Cu2Pb2Si5O14(H2O)14 (at 589 nm, luddenite, least principal value) | experimental | refractive index 1.852
TiO2 (I41/amd, powder, anatase, mean index of pigment) | experimental | refractive index 2.55
Na12Mg7(SO4)13(H2O)15 (R-3, at 589 nm, loeweite, in the basal plane) | experimental | refractive index 1.49
AgGaSe2 (along c) | experimental | refractive index 2.58
MgO (ceramic, at 3000 nm, hot pressed) | experimental | refractive index 1.692
NH4Sm(SeO4)2 (at 589 nm, least principal value) | experimental | refractive index 1.68
RbI (at 580 nm) | experimental | refractive index 1.68
NaB5O8(H2O)5 (C2/c, at 589 nm, sborgite, middle principal value) | experimental | refractive index 1.438
SiO2 (at 589 nm, γ-tridymite, least principal value) | experimental | refractive index 1.479
MgF2 (at 1050 nm, along c) | experimental | refractive index 1.385
GaAs (zincblende) | experimental | refractive index 3.3
Rb2Cu(SO4)2(H2O)6 (at 656 nm, middle principal value) | experimental | refractive index 1.488